compound & method & refractive index \\
\hline
Mg2(CO3)(HBO3)(H2O)5 (at 589 nm, canavesite, least principal value) & experiment & 1.5 \\
Si3N4 (P63/m, at 589 nm, β, in the basal plane) & experiment & 2 \\
Y3Al5O12 (Tm-doped laser crystal) & experiment & 1.8 \\
CaMgSi2O6 (at 589 nm, diopside, least principal value) & experiment & 1.7 \\
LiYF4 (at 1060 nm, Nd-doped, along c) & experiment & 1.5 \\
ZnO (at 600 nm, in the basal plane, 298 K) & experiment & 2 \\
GaAs (at the photon energy of the band gap, 298 K) & experiment & 3.7 \\
SiO2 (at 589 nm, quartz, in the basal plane) & experiment & 1.6 \\
K2Mg2(SO4)3 (at 589 nm) & experiment & 1.5 \\
Cs2Mg(SO4)2(H2O)6 (at 434 nm, middle principal value) & experiment & 1.5 \\
KAl2(AlSi3O10)(OH)2 (at 589 nm, muscovite, slow axis in cleavage plane, typical specimen) & experiment & 1.6 \\
NaBrO3 (at 589 nm, 298 K) & experiment & 1.6 \\
Na0.558Ca0.442Al1.442Si2.558O8 (at 589 nm, low plagioclase (andesine), greatest principal value) & experiment & 1.6 \\
CuGaSe2 (at 6000 nm, tetragonal, in the basal plane) & experiment & 2.7 \\
BaF2 (film, at 10000 nm) & experiment & 1.4 \\
NH4Dy(SO4)2(H2O)4 (n_y of biaxial crystal) & experiment & 1.6 \\
Si3N4 (amorphous, film, 298 K) & experiment & 2 \\
Nb0.67Ti0.33 (at 3000 nm, non-annealed) & experiment & 6.5 \\
TlClO4 (Pnma, at 589 nm, orthorhombic (H2 type), greatest principal value) & experiment & 1.7 \\
SiO (film, at 670 nm, sputtered film) & experiment & 1.9 \\
KH2PO4 (at 200 nm, along c, 298 K) & experiment & 1.6 \\
AgGaS2 (I-42d, at 490 nm, along c) & experiment & 2.7 \\
Ge (mean over 2.0-12 um) & experiment & 4 \\
SiO2 (at 7000 nm, hexagonal, in the basal plane, 291 K) & experiment & 1.2 \\
CaAl2Si4O12(H2O)4 (at 589 nm, laumontite, middle principal value) & experiment & 1.5 \\
(PbMg0.3333Nb0.6667O3)0.62(PbTiO3)0.38 (at 1550 nm, tetragonal, along c, 294 K) & experiment & 2.5 \\
KAl(SeO4)2(H2O)12 (at 486 nm, alum) & experiment & 1.5 \\
CaSiO3 (P1, at 589 nm, β, wollastonite-1A, greatest principal value) & experiment & 1.6 \\
K2Mg(SO4)2(H2O)6 (at 589 nm, schoenite (picromerite), greatest principal value) & experiment & 1.5 \\
Os (at 413.3 nm) & experiment & 4 \\
Al2Si2O5(OH)4 (kaolin, average index, filler-grade kaolin) & experiment & 1.6 \\
PbS (at 3000 nm, 298 K) & experiment & 4.3 \\